Experimental results

When InCl (film, Cl 2p; in thin mixed surface film on InP, for Cl) is measured, the core-level binding energy is 198.3 eV.
Researchers measured SiO2 (film, Si 2p, plasma CVD film from HMDSO with oxygen at 250 C, C 1s reference 285.0 eV, for Si) and found that its core-level binding energy is 103.9 eV.
When Pt (4s, for Pt) is measured, the core-level binding energy is 724 eV.
Researchers measured CuCl2 (2p3/2 main line, referenced to C 1s at 285.6 eV, for Cu) and found that its core-level binding energy is 936 eV.
Researchers measured Ru (4p1/2, for Ru) and found that its core-level binding energy is 46.3 eV.
Researchers measured La (3p3/2, for La) and found that its core-level binding energy is 1124 eV.
Researchers measured Si (2p, bulk value, for Si) and found that its core-level binding energy is 99.2 eV.
Researchers measured In2O3 (1s, C 1s set at 284.9 eV, for O) and found that its core-level binding energy is 530.1 eV.
Researchers measured TiO2 (film, 2p1/2, coating on wood, for Ti) and found that its core-level binding energy is 464.8 eV.
Researchers measured Co3O4 (2p3/2, for Co) and found that its core-level binding energy is 779.3 eV.
When Cu (2p3/2, Mg Kα source, for Cu) is measured, the core-level binding energy is 932.62 eV.
Researchers measured Ca (3p1/2, relative to Fermi level, for Ca) and found that its core-level binding energy is 25.5 eV.